Measured properties

AgI (for Li, 578 K) | experimental | diffusion coefficient 1.5e-05 cm²/s
Ag (polycrystal, for Ag, 1145 K) | experimental | diffusion coefficient 1.66e-09 cm²/s